Reported measurements

AgCl (for Ag) was studied experimentally, and its interstitial migration energy equals 0.05 eV.
AgCl (Fm-3m, rocksalt, jump types not distinguished, defect interactions neglected, for Ag) was studied experimentally, and its interstitial migration energy equals 0.16 eV.